Experimental results

compound	activation energy of diffusion (lab-measured) [kJ/mol]
Fe (Im-3m, α (bcc), for Co)	226
La0.6Sr0.4CoO3 (film, perovskite, approximate, bulk of grains, oxygen-deficient, below 800 C, for Fe)	340
MoSi2 (I4/mmm, C11b, for Mo, in the basal plane)	468
Ba0.5Sr0.5Co0.8Fe0.2O3 (oxygen-deficient (3-delta), ambipolar approximately self-diffusion, 0.21/0.02 bar O2 gradient, for O, 953 to 1213 K)	83.2
Ni (for Cu)	256
U (β, for U, 973 to 1033 K)	175.76
SiO2 (quartz, water diffusion, approximate value, for H2O)	123
Co0.95Mn0.05 (interdiffusion, ferromagnetic, 1133 K to Tc, for Co-Mn)	296.2
Ni0.98Al0.02 (disordered Ni-rich solid solution, interdiffusion, Boltzmann-Matano, for Al)	240
Fe0.092V0.908 (polycrystal, 90 wt% V, for V, 1233 to 1466 K)	355
Nb0.10Zr0.90 (polycrystal, for Nb, 1473 to 1773 K)	230.3
Fe (1.1 mass% C, for C, 1200 to 1500 K)	153